Measurements on ZrSiO4 (zircon) yield a density of 4.68 g/cm³.